Measured properties

CdSe (298 K) was studied experimentally, and its elastic constant C12 equals 45.2 GPa.
MgSiO3 (orthorhombic perovskite) was studied experimentally, and its elastic constant C12 equals 117 GPa.
As measured, Mg (hexagonal, adiabatic, 298 K) is found to have an elastic constant C12 of 25.7 GPa.
La (fcc, metastable fcc phase, 298 K) was studied experimentally, and its elastic constant C12 equals 20.4 GPa.
As measured, Si (298 K) is found to have an elastic constant C12 of 61.3 GPa.
As measured, SbSI (paraelectric phase I, listed as constant-D stiffness, paraelectric phase, 295 K) is found to have an elastic constant C12 of 9.6 GPa.
As measured, Al (extrapolated to 0 K, 0 K) is found to have an elastic constant C12 of 61.92 GPa.
As measured, Hf (hexagonal, 298 K) is found to have an elastic constant C12 of 77.2 GPa.